Values from experiment

- Rh (enthalpy of atomisation at 298 K, not 0 K, 298 K): cohesive energy (measured) 557 kJ/mol
- Cs (extrapolated to the melting point): cohesive energy (measured) 78 kJ/mol
- As (rhombohedral, atomisation enthalpy at 298 K, 298 K): cohesive energy (measured) 302 kJ/mol
- Co (enthalpy of atomisation at 25 C, 298 K): cohesive energy (measured) 428 kJ/mol
- Si (atomisation enthalpy at 298 K, 298 K): cohesive energy (measured) 456 kJ/mol
- Pt (standard enthalpy of atomisation, 298 K): cohesive energy (measured) 566 kJ/mol
- Ir (standard enthalpy of atomisation, 298 K): cohesive energy (measured) 669 kJ/mol
- Sc (hcp, atomization enthalpy at 298 K, 298 K): cohesive energy (measured) 378 kJ/mol
- Cs (heat of atomization at 298 K, 298 K): cohesive energy (measured) 78 kJ/mol
- C (standard enthalpy of vaporization to monatomic gas at 298 K, 298 K): cohesive energy (measured) 717 kJ/mol
- Hg2Cl2 (298 K): cohesive energy (measured) 631 kJ/mol
- Ce (enthalpy of sublimation at 298 K, 298 K): cohesive energy (measured) 423 kJ/mol
- Ho (enthalpy of atomisation): cohesive energy (measured) 301 kJ/mol
- B (heat of sublimation at 25 C, 298 K): cohesive energy (measured) 578 kJ/mol
- FeO: cohesive energy (measured) 932 kJ/mol
- Pt (Fm-3m, A1 (fcc), enthalpy of sublimation at 298 K, 298 K): cohesive energy (measured) 565 kJ/mol